Measurements on KAlSi3O8 (at 589 nm, orthoclase, natural yellow crystal, Madagascar, greatest principal value) yield a refractive index of 1.527.
Measurements on ZnS (at 589 nm, wurtzite, along c) yield a refractive index of 2.378.
Measurements on Se (at 10600 nm, trigonal (point group 32), along c, 296 K) yield a refractive index of 3.41.
Measurements on NiTh(NO3)6(H2O)8 (at 589 nm, least principal value) yield a refractive index of 1.521.
Measurements on CaAl2Si2O8 (at 589 nm, anorthite, single listed index) yield a refractive index of 1.584.
By experiment, one obtains for Na2Al2Si3O10(H2O)2 (at 589 nm, natrolite, middle principal value) a refractive index of 1.481.
Measurements on Zn2SiO4 (Imma, at 589 nm, beta (modified spinel), least principal value) yield a refractive index of 1.75.
Measurements on BaCO3 (Pnma, at 589 nm, witherite, aragonite type, vibration along b, middle principal value) yield a refractive index of 1.676.